Experimental results

| composition | shear modulus [GPa], measured |
|---|---|
| Zr2Al3C4 (ceramic) | 152 |
| KBr (Fm-3m, rock salt, Hill average of single-crystal constants, 298 K) | 7.83 |
| Cr2O3 (R-3c, α-Al2O3 type (trigonal), Hill average, 293 K) | 123.2 |
| Y (0 K) | 27.8 |
| Ni | 84 |
| Cd (maximum over directions, in the basal plane) | 24.6 |
| H2O (P63/mmc, polycrystal, ice Ih, adiabatic, isotropic average of single-crystal elastic data, 257 K) | 3.52 |
| LiTaO3 (trigonal, Hill average of single-crystal elastic constants, 298 K) | 92.02 |
| Mo | 122.9 |
| LaPO4 (P21/c, monazite) | 53 |
| Al (220 K) | 27.2 |
| Fe0.9729Co0.0271 (minor C, Si, Mn, 0.27% Ni impurities, 298 K) | 87.08 |
| Pr (P63/mmc, dhcp, 300 K) | 14.8 |
| Au | 25.511 |
| Pr2Fe14B (polycrystal, isotropic, hot-pressed melt-spun, 300 K) | 58.4 |
| Ag | 27.6 |
| Ni (Fm-3m, fcc) | 75.842 |
| MgO (polycrystal, cubic, isotropic average from single-crystal data, 293 K) | 128 |
| SiC | 175 |
| Si (along [110]) | 62 |
| Mg | 16.8 |
| ThO2 (ceramic, 1.7% porosity, 98% purity, sintered at 1850 C, 773 K) | 85.3 |
| Hg2Cl2 (tetragonal, Hill average of single-crystal constants, 298 K) | 6.88 |
| BeO (ceramic, sintered, specific gravity 2.90) | 138 |